Reported measurements

According to lab measurements, SiO2 (amorphous, fused quartz, opaque, density 2.07-2.12 g/cm3) has a thermal conductivity of 1.46 W/(m K).
In the laboratory, Pd0.3Ag0.7 (273 K) shows a thermal conductivity of 61 W/(m K).
In the laboratory, Tl2SnTe5 (total, approximate value) shows a thermal conductivity of 0.5 W/(m K).
In the laboratory, Si (Fd-3m, 250 K) shows a thermal conductivity of 191 W/(m K).
In the laboratory, NaCl (rock salt, 273 K) shows a thermal conductivity of 6.975 W/(m K).
According to lab measurements, PbS (p-type, n(300 K) = 1.7e18 cm-3, 80 K) has a thermal conductivity of 8 W/(m K).
According to lab measurements, NiAl (873 K) has a thermal conductivity of 76 W/(m K).
According to lab measurements, Ar (solid, 77 K) has a thermal conductivity of 0.31 W/(m K).
According to lab measurements, Cd (83 K) has a thermal conductivity of 104.67 W/(m K).
In the laboratory, Co (100 K) shows a thermal conductivity of 160 W/(m K).
According to lab measurements, U (1073 K) has a thermal conductivity of 45 W/(m K).
In the laboratory, P (black phosphorus, along second principal lattice direction, axis not named, 298 K) shows a thermal conductivity of 28.1 W/(m K).
According to lab measurements, ZnS (sphalerite, natural, 298 K) has a thermal conductivity of 12.7 W/(m K).
In the laboratory, NiO (Fm-3m, NaCl type, 0% porosity, 673 K) shows a thermal conductivity of 7.11 W/(m K).
In the laboratory, Pt (600 K) shows a thermal conductivity of 73.2 W/(m K).
According to lab measurements, Cr (673 K) has a thermal conductivity of 77 W/(m K).
According to lab measurements, ZrO2 (ceramic, tetragonal, yttria-stabilised (Y-TZP)) has a thermal conductivity of 3 W/(m K).
In the laboratory, Cu2GeS3 (with excess Ge, 300 K) shows a thermal conductivity of 1.2 W/(m K).
According to lab measurements, Cu3SbS4 (famatinite, 300 K) has a thermal conductivity of 2.7 W/(m K).
According to lab measurements, Ag (326 K) has a thermal conductivity of 402.8 W/(m K).
According to lab measurements, ThO2 (nonporous, 673 K) has a thermal conductivity of 5.99 W/(m K).
In the laboratory, Au (473 K) shows a thermal conductivity of 310 W/(m K).
According to lab measurements, VC0.76 (293 K) has a thermal conductivity of 8.2 W/(m K).
According to lab measurements, Al (rounded guide value) has a thermal conductivity of 220 W/(m K).
According to lab measurements, NH4Cl (polycrystal, solid, pressed at 8,000 atm, 83 K) has a thermal conductivity of 10.9 W/(m K).
In the laboratory, TiO2 (ceramic, 3-7% porosity, 373 K) shows a thermal conductivity of 6.28 W/(m K).
According to lab measurements, B (200 K) has a thermal conductivity of 55.5 W/(m K).
In the laboratory, ThO2 (ceramic, 99.9% pure, density 9.7 g/cm3) shows a thermal conductivity of 14 W/(m K).
According to lab measurements, Al2O3 (hexagonal, 373 K) has a thermal conductivity of 28.9 W/(m K).
In the laboratory, Sn19.3Cu2.7Zn2P20.9I8 (Pm-3n, type-I clathrate, 300 K) shows a thermal conductivity of 0.66 W/(m K).
According to lab measurements, U (373 K) has a thermal conductivity of 29.8 W/(m K).
In the laboratory, Cu0.893Ni0.107 (composition read as wt%, 293 K) shows a thermal conductivity of 59 W/(m K).